Measured properties

When Li2MnO3 (ceramic, microwave frequency, sintered with BaCu(B2O5) aid) is measured, the static permittivity is 11.9. Researchers measured CaZr0.4Ti0.6O3 (ceramic, microwave frequency) and found that its static permittivity is 118. Researchers measured Al2O3 (sapphire, approximate, along c) and found that its static permittivity is 11.4. When FeCO3 (powder, siderite, average value, mineral powder) is measured, the static permittivity is 6.78. Researchers measured Ba8Ta6Ni0.75Mg0.25O24 (ceramic, microwave frequency) and found that its static permittivity is 27.9. When Ca0.5Sm0.5Mg0.25Ti0.75O3 (ceramic, at 4.91 GHz) is measured, the static permittivity is 34. Researchers measured Al2O3 and found that its static permittivity is 9. When Nd0.9Sr0.1Co0.45Ti0.55O3 (ceramic, at microwave frequency) is measured, the static permittivity is 29.3. Researchers measured SmAlO3 (ceramic, perovskite, at microwave frequency) and found that its static permittivity is 20. When Ca2Nb2O7 (at 50 MHz, approximate, along c, 298 K) is measured, the static permittivity is 45. When SiO2 (amorphous, film, epitaxially deposited oxide, at 1 MHz) is measured, the static permittivity is 3.54. Researchers measured NiNb2O6 (at 5-500 kHz, along c, 298 K) and found that its static permittivity is 31.3. Researchers measured (PbFe0.5Nb0.5O3)0.61(PbFe0.6667W0.3333O3)0.34(PbMg0.3333Nb0.6667O3)0.05 (ceramic, perovskite, 298 K) and found that its static permittivity is 11820. Researchers measured RbF (Fm-3m, NaCl structure, 75 K) and found that its static permittivity is 6.09. Researchers measured C (diamond, at 1 MHz, high-pressure diamond) and found that its static permittivity is 5.7. Researchers measured Ca0.73Nd0.18TiO3 (ceramic, at microwave (GHz) frequency) and found that its static permittivity is 141. Researchers measured Ba4(La0.26Sm0.7Bi0.04)9.333Ti18O54 (ceramic, tungsten bronze type, microwave frequency) and found that its static permittivity is 88.4. Researchers measured PbNb2O6 (ceramic, poled ceramic, along poled axis, constant stress, along c) and found that its static permittivity is 225. When La4SmCrTi3O15 (ceramic, at 4.7 GHz) is measured, the static permittivity is 34.5. Researchers measured TiO2 (P42/mnm, rutile, 298 K) and found that its static permittivity is 100. Researchers measured Ca2Nb2O7 (ceramic, microwave frequency, corrected for porosity, mixed polytypes) and found that its static permittivity is 33.6. When Se (gray (trigonal), low frequency, in the basal plane) is measured, the static permittivity is 7.4. Researchers measured Pb(Mg0.2233Nb0.4467Ti0.33)O3 (at 1 kHz, along [110], 298 K) and found that its static permittivity is 3700. Researchers measured Al2O3 (ceramic, at 1 MHz, 99.8% Al2O3, 4% closed porosity, 473 K) and found that its static permittivity is 10.65. When LiTaO3 (along polar axis, well below Curie temperature, along c) is measured, the static permittivity is 46. When S (298 K) is measured, the static permittivity is 4. Researchers measured SiO2 (quartz, at 30 MHz, along c, 298 K) and found that its static permittivity is 4.27. When Ba0.75Sr0.25TiO3 (ceramic, at 100 MHz, 298 K) is measured, the static permittivity is 4655. Researchers measured CdS (clamped, hexagonal 6mm, along c) and found that its static permittivity is 9.25. Researchers measured Sr0.5Ba0.5Nb2O6 (at 1 kHz) and found that its static permittivity is 400. Researchers measured Li2MgTi0.6(Mg0.3333Ta0.6667)0.4O4 (ceramic, rock salt, at microwave frequency) and found that its static permittivity is 15.73. When SrAl0.5Ta0.5O3 (cubic perovskite, at 10 kHz, 90 K) is measured, the static permittivity is 11.8.